ZFO (ZnFe2O4) is characterized by a bandgap of 1.9 eV.

Lithium niobate (LiNbO3) is characterized by a bandgap of approximately 4.0 eV.

Going from BaNbO(IO3)5 to ytterbium(III) oxide (Yb2O3), the bandgap rises from 3.64 eV to 4.9 eV.